{"formula": "HoNi5Ge3 (YNi5Si3 type)", "source": "measured", "unit cell": "a = 19.05 Å, b = 3.856 Å"}
{"formula": "Li2Mg(NH)2 (P-43m, β, cubic, 623 K)", "source": "measured", "unit cell": "a = 5.027 Å"}
{"formula": "Te2O3(HPO4)", "source": "measured", "unit cell": "a = 10.232 Å, b = 7.012 Å, c = 7.928 Å"}
{"formula": "Pr (P63/mmc, α, hcp)", "source": "measured", "unit cell": "a = 3.664 Å, c = 5.936 Å"}
{"formula": "Co9S8 (Fm-3m, D8_9)", "source": "measured", "unit cell": "a = 9.91 Å"}
{"formula": "KNbO3 (orthorhombic)", "source": "measured", "unit cell": "a = 5.706 Å"}
{"formula": "Ti0.27Ni0.73 (γ'' 21-layer, metastable phase, hexagonal axes)", "source": "measured", "unit cell": "a = 2.549 Å, c = 43.648 Å"}
{"formula": "Li2MgBr4 (orthorhombic, Mn2SnS4 type)", "source": "measured", "unit cell": "a = 7.779 Å, b = 11.043 Å, c = 3.865 Å"}
{"formula": "PbCl2 (PbCl2 type, Pbnm setting)", "source": "measured", "unit cell": "a = 9.05 Å, b = 7.62 Å, c = 4.535 Å"}
{"formula": "Fe0.2Cu0.8 (fcc, nanocrystalline metastable alloy)", "source": "measured", "unit cell": "a = 3.639 Å"}
{"formula": "Ba (Im-3m, bcc, 293 K)", "source": "measured", "unit cell": "a = 5.025 Å"}
{"formula": "LiMn2O4 (Fd-3m, spinel)", "source": "measured", "unit cell": "a = 8.241 Å"}
{"formula": "Yb2Ni2Al (Mo2NiB2 type)", "source": "measured", "unit cell": "a = 8.224 Å, b = 5.334 Å, c = 4.117 Å"}
{"formula": "Na3NbO4 (monoclinic)", "source": "measured", "unit cell": "a = 12.23 Å"}
{"formula": "Sc2FeIr5B2 (P4/mbm, Ti3Co5B2 type, 298 K)", "source": "measured", "unit cell": "a = 9.373 Å, c = 3.028 Å"}
{"formula": "BN (c-BN (cubic))", "source": "measured", "unit cell": "a = 3.615 Å"}